Measured properties

- CdSb (approximate value, undoped, 298 K): thermal conductivity (measured) 1 W/(m K)